Q: What reflectance has been measured for Ag3SbS3 (at 540 nm, pyrargyrite, minimum)?
A: 28 %.

Q: What reflectance has been measured for PdHg (P4/mmm, at 700 nm, potarite)?
A: 66.8 %.

Q: What reflectance has been measured for TiO2 (P42/mnm, at 625 nm, rutile, natural mineral, unpolarised light, mean over grains)?
A: 20.9 %.

Task: give the experimental result for Hf (at 476.8 nm, along c).
Answer: reflectance 54.2 %

Q: What reflectance has been measured for Au (film, at 800 nm, fresh thick layer)?
A: 98 %.

Task: give the experimental result for CuS (at 546 nm, covellite, along c).
Answer: reflectance 24.3 %

Q: What reflectance has been measured for Zn (at 441 nm)?
A: 73 %.

Task: give the experimental result for Bi2Te3 (R-3m, at 580 nm, tellurobismuthite, R2 of bireflectance pair, polished section).
Answer: reflectance 63.2 %

Task: give the experimental result for Ag3SbS3 (pyrargyrite, green light).
Answer: reflectance 32.5 %

Q: What reflectance has been measured for Ge (amorphous, at 1060 nm, typical value, varies with preparation, 298 K)?
A: 42 %.

Task: give the experimental result for CaTiSiO5 (at 546 nm, titanite, R1, lower principal reflectance of bireflectant section).
Answer: reflectance 9.5 %

Q: What reflectance has been measured for NiAsS (at 546 nm, gersdorffite, natural mineral, polished section)?
A: 45.6 %.